By experiment, one obtains for ZnS a zone-centre LO phonon of 347 cm⁻¹. By experiment, one obtains for AgBr a zone-centre LO phonon of 139 cm⁻¹. By experiment, one obtains for GaN (P63mc, wurtzite, A1, 298 K) a zone-centre LO phonon of 733 cm⁻¹. By experiment, one obtains for CuBr a zone-centre LO phonon of 169 cm⁻¹. By experiment, one obtains for AlN (wurtzite, E1 (E perpendicular to c)) a zone-centre LO phonon of 895 cm⁻¹. By experiment, one obtains for CdS (P63mc, wurtzite) a zone-centre LO phonon of 305 cm⁻¹. By experiment, one obtains for In0.2Ga0.8As (F-43m, zincblende, GaAs-type mode, 298 K) a zone-centre LO phonon of 286 cm⁻¹. Measurements on AlSb (F-43m, zincblende) yield a zone-centre LO phonon of 334 cm⁻¹.